Reported measurements

| compound | cohesive energy [kJ/mol], measured |
|---|---|
| Cu (enthalpy of atomisation at 298 K, 298 K) | 337 |
| Ta (sublimation enthalpy to atoms) | 782 |
| Mo (heat of atomization) | 658 |
| LiBr (atomisation enthalpy at 298 K, 298.15 K) | 622.48 |
| Rh (atomization enthalpy at 298 K, 298 K) | 557 |
| La (enthalpy of atomization at 25 C, 298 K) | 435 |
| Bi (trigonal, atomisation enthalpy at 298 K, 298 K) | 198.7 |
| Zn (hcp, heat of atomization at 298 K, 298 K) | 131 |
| Li (standard enthalpy of atomisation) | 159.4 |
| Ac (0 K) | 406 |
| As (standard enthalpy of atomization at 298 K, 298 K) | 290 |
| Co3O4 (298 K) | 3162 |
| C (diamond) | 712.3 |
| Mn (atomisation enthalpy at 298 K, 298 K) | 283 |
| B10H14 (enthalpy of atomisation at 298 K, 298.15 K) | 8719.3 |
| Na (sublimation enthalpy to atoms) | 107.3 |
| Sm (atomisation enthalpy at 298 K from standard-state element, 298 K) | 206.7 |
| K (atomisation enthalpy at 298 K, 298 K) | 89.1 |
| K (atomization enthalpy) | 89 |
| Ni (fcc, atomization enthalpy at 298 K, 298 K) | 429.7 |
| La (standard enthalpy of atomisation at 298 K, 298 K) | 423 |
| Al (standard enthalpy of atomisation, 298 K) | 330 |
| Te (hexagonal, enthalpy of atomisation at 298 K, 298 K) | 199 |
| Cs (atomisation enthalpy at 298 K, from the element's standard state, 298 K) | 78.2 |
| VO | 1195 |
| Mn (enthalpy of formation of monatomic gas at 298 K, 298 K) | 284.5 |
| B (standard atomization enthalpy) | 590 |
| Be (atomisation enthalpy) | 324.6 |
| Ta (enthalpy of atomisation at 298.15 K, 298.15 K) | 782 |
| Mo (heat of sublimation at 0 K, 0 K) | 650 |
| K (energy of sublimation) | 90 |
| Fe (atomisation enthalpy at 298 K from standard-state element, 298 K) | 415.5 |